The accepted value for the bandgap of CsCuS6 is approximately 2.2 eV. Cu3BiS3 is a semiconductor whose bandgap is about 1.2 eV.